| formula | density [g/cm³], measured |
|---|---|
| Cs2V5O13 (I4mm, tetragonal) | 3.39 |
| KF (Fm-3m, NaCl type) | 2.505 |
| Gd2O2S (doped scintillator) | 7.34 |
| V (Im-3m, W type) | 6.097 |
| Au (pure) | 19.3 |
| SiO2 (amorphous, fused quartz, printed as specific gravity) | 2.2 |
| Bi2O3 (α) | 9.371 |
| ZnAl6(PO4)4(OH)8(H2O)4 (faustite) | 2.92 |
| B3Si (specific gravity, crystals described as rhombic) | 2.52 |
| Ag3SbS3 (R3c, pyrargyrite) | 5.8 |
| Eu3O4 | 8.07 |
| Nb2AsC | 8.05 |
| ZnPtF6 (R-3, powder, LiSbF6 type) | 6.31 |
| MnS | 4.02 |
| (NH4)5Fe3(SO4)6O(H2O)7 (P-1, carlsonite, calculated from X-ray cell and empirical formula, minor Na and K) | 2.167 |
| NH4B5O7(OH)2(H2O) (P21/c, larderellite, calculated from X-ray cell) | 1.89 |
| Sm | 7.518 |
| Nb2InC | 8.29 |
| AlPO4 (P3121, berlinite) | 2.616 |
| Nd (dhcp, 297 K) | 7.008 |
| TiO2 (srilankite) | 4.39 |
| EuF3 (orthorhombic) | 6.79 |
| Mn3O4 (I41/amd, hausmannite, natural mineral, specific gravity) | 4.722 |
| Mg3.3Ga0.4(BN2)N2 (rhombohedral, calculated from lattice parameters) | 2.69 |
| MnO2 (polianite) | 5.04 |
| Cs2Sn4S9 (orthorhombic, X-ray density from lattice parameters) | 3.54 |
| Ba2SnS4 (orthorhombic) | 4.18 |
| VO2 (tetragonal) | 4.65 |
| Ca3Fe2(SiO4)3 (andradite) | 3.836 |
| Si3N4 (ceramic, hot-pressed, fully dense) | 3.2 |
| K2Cd(CN)4 (cubic) | 1.846 |
| Ag3AsS3 (proustite) | 5.55 |